Y3Al5O12 (at 589 nm, cubic, synthetic) by measurement -> refractive index 1.8
K0.95Li0.05Ta0.4Nb0.6O3 (at 633 nm, tetragonal, in the basal plane, 298 K) by measurement -> refractive index 2.3